When Fe2F5(H2O)2 (Fe3+ site, relative to 57Co/Cu source, for Fe, 295 K) is measured, the isomer shift is 0.25 mm/s.

When Fe2O3 (R-3c, hematite, relative to alpha-Fe at 293 K; natural hematite in weathered trachyte, for Fe, 293 K) is measured, the isomer shift is 0.37 mm/s.

Researchers measured K4Fe(CN)6(H2O)3 (relative to sodium nitroprusside dihydrate, for Fe, 298 K) and found that its isomer shift is 0.21 mm/s.

When DyCo2Fe2B (6i site, relative to alpha-Fe, for Fe, 85 K) is measured, the isomer shift is 0.013 mm/s.

Researchers measured OsO4 (189Os 69.6 keV transition, relative to 189Ir metal source, for Os) and found that its isomer shift is -0.109 mm/s.

Researchers measured MnS (Fm-3m, powder, alabandite, relative to alpha-Fe; natural sample, 0.96 mass% Fe2+ impurity on Mn site, for Fe, 298 K) and found that its isomer shift is 0.953 mm/s.

Researchers measured Os (69.6 keV line of 189Os, relative to 189Ir metal source, for Os) and found that its isomer shift is 0.008 mm/s.

When FeCl2 (relative to iron foil, high-spin Fe(II), for Fe) is measured, the isomer shift is 1.16 mm/s.

When PbTe (125Te, relative to ZnTe, for Te) is measured, the isomer shift is 0.17 mm/s.

When AuSe (powder, α, against Pt metal source, Au(III) site, alternative nested doublet fit, for Au) is measured, the isomer shift is 1.89 mm/s.

When SnBr2 (relative to CaSnO3 at room temperature, for Sn, 77 K) is measured, the isomer shift is 4.06 mm/s.

Researchers measured YBa2Cu2.955Fe0.045O7 (orthorhombic, site A, relative to Fe metal at 300 K, oxygen content nominally 7, for Fe) and found that its isomer shift is 0.05 mm/s.

When TeI4 (against 125I/Cu, for Te) is measured, the isomer shift is 1.4 mm/s.

Researchers measured FeSi2 (amorphous, relative to alpha-Fe at room temperature, for Fe, 300 K) and found that its isomer shift is 0.18 mm/s.

When Sb2O3 (powder, cubic, relative to SnO2 source, for Sb, 78 K) is measured, the isomer shift is -11.32 mm/s.

Researchers measured MnPtSn (relative to BaSnO3 source at 78 K, for Sn, 78 K) and found that its isomer shift is 1.59 mm/s.